The valence and conduction bands of Na2SrGeS4 are separated by approximately 3.8 eV. It takes around 3.87 eV to lift an electron across the band gap of Na2SrSiS4.